Reported measurements

| formula | activation energy of diffusion [kJ/mol], measured |
|---|---|
| Si (Fd-3m, diamond, for Si) | 455 |